Values from experiment

Q: What static permittivity has been measured for Ta2O5 (film, approximate, in SiON/Ta2O5 gate stack)?
A: 20.